compound, source, refractive index
"NaBF4 (at 589 nm, ferrucite, greatest principal value)", experimental, 1.3068
"SiO2 (at 633 nm, along c)", experimental, 1.55
"NaAlSi3O8 (at 589 nm, low albite (triclinic, ordered), greatest principal value)", experimental, 1.538
"CsH2AsO4 (at 633 nm, tetragonal, in the basal plane)", experimental, 1.572
"Mg5(SiO4)2(OH)2 (P21/c, at 589 nm, hydroxyl-chondrodite, greatest principal value)", experimental, 1.658
"CaMn4Si5O14(OH)2(H2O) (P-1, at 589 nm, santaclaraite, greatest principal value)", experimental, 1.708
"CaCO3 (Pnma, at 589.3 nm, aragonite, middle principal value, 293 K)", experimental, 1.681
"ZnSiF6(H2O)6 (at 486 nm, in the basal plane)", experimental, 1.386
"SrTiO3 (film, at 600 nm, 298 K)", experimental, 2.37
Ba2NaNb5O15 (at 633 nm), experimental, 2.22
"CaSO4 (at 589 nm, anhydrite II, greatest principal value)", experimental, 1.614
NaCl (visible), experimental, 1.54
GaAs (at the band-gap energy), experimental, 3.655
"CaCO3 (R-3c, at 1541.4 nm, calcite, relative to air, in the basal plane)", experimental, 1.6338
"NaCl (at 431 nm, halite)", experimental, 1.5612
Si (at 5300 nm), experimental, 3.422
"LiNbO3 (congruent, at laser wavelength, in the basal plane, 298 K)", experimental, 2.2847
Si3N4, experimental, 2.02
LiTaO3 (in the basal plane), experimental, 2.175
"Na4MgV10O28(H2O)24 (at 589 nm, huemulite, middle principal value)", experimental, 1.734
"Al(UO2)3(PO4)2O(OH)(H2O)7 (P21/c, at 589 nm, upalite, least principal value)", experimental, 1.649
"Ca5B12O23(H2O)9 (at 589 nm, priceite, middle principal value)", experimental, 1.591
"Mg3Si2O5(OH)4 (at 589 nm, serpentine, monoclinic, least principal value)", experimental, 1.55
"SiO2 (quartz, millimetre-wave frequencies; birefringent crystal, least principal value)", experimental, 2.11
"Mg(UO2)2(PO4)2(H2O)10 (at 589 nm, saléeite, along c)", experimental, 1.559
"CaP4O11 (at 589 nm, least principal value)", experimental, 1.47
"BaFCl (at 589 nm, middle principal value)", experimental, 1.64
"Fe2O3 (at 589 nm, hematite, in the basal plane)", experimental, 3.22
"NaMg(SO4)F(H2O)2 (P21/m, at 589 nm, uklonskovite, greatest principal value)", experimental, 1.5
"Al2Be3Si6O18 (P6/mcc, at 589 nm, beryl, colourless variety, in the basal plane)", experimental, 1.5684
KSi2AlO6(H2O) (at 589 nm), experimental, 1.49
"TiO2 (I41/amd, at 589 nm, anatase, greatest principal value)", experimental, 2.554